Reported measurements

Ta2B (tetragonal) | measured | density 15.2 g/cm³
TiO2 (I41/amd, anatase) | measured | density 3.895 g/cm³
Zn13Al8Cu7(SO4)2O30(H2O)34 (glaukokerinite) | measured | density 2.75 g/cm³
Al6(BO3)5F3 (P63/m, jeremejevite) | measured | density 3.29 g/cm³
NH4CN (298 K) | measured | density 1.1 g/cm³
YCo5 (hexagonal) | measured | density 7.69 g/cm³
Cu2O (cubic crystals) | measured | density 6 g/cm³
CaTiO3 (perovskite, monoclinic (pseudocubic)) | measured | density 4.02 g/cm³
B3Si | measured | density 2.52 g/cm³
ThC (NaCl type) | measured | density 10.67 g/cm³
Tl2CO3 (monoclinic) | measured | density 7.164 g/cm³
Ca(ReO4)2 | measured | density 4.94 g/cm³
B4C (ceramic, 10 um grain size) | measured | density 2.516 g/cm³
CoSe2 (Pnnm, marcasite, from X-ray cell) | measured | density 7.23 g/cm³
CsBr (293 K) | measured | density 4.44 g/cm³
NiSeO3(H2O)2 (298 K) | measured | density 3.416 g/cm³
P2O4 | measured | density 2.53 g/cm³
Y2SiO5 (C2/c, X-ray density) | measured | density 4.44 g/cm³
Ti3AlC2 (hexagonal MAX phase, theoretical density) | measured | density 4.25 g/cm³
Ag (native metal, typical average) | measured | density 10.49 g/cm³
P (crystallized form; specific gravity, water at 0 C = 1) | measured | density 1.826 g/cm³
Li3PO4 | measured | density 2.46 g/cm³
PdBr2 (289 K) | measured | density 5.173 g/cm³
Ba(Er0.5Re0.5)O3 (perovskite-type) | measured | density 8.247 g/cm³
K2S2O8 (P1) | measured | density 2.477 g/cm³
CaBr2 (298 K) | measured | density 3.3 g/cm³
Ca3Fe2Si3O12 (Ia-3d, andradite garnet, natural demantoid) | measured | density 3.84 g/cm³
NaI (293 K) | measured | density 3.6714 g/cm³
Cu5FeS4 (bornite, from specific gravity) | measured | density 5.08 g/cm³
P4O10 (O' (orthorhombic)) | measured | density 2.89 g/cm³
Mg0.82Fe0.18Al2(PO4)2(OH)2 (lazulite, natural mineral, Mg:Fe from its analysis) | measured | density 3.122 g/cm³
InSb | measured | density 5.76 g/cm³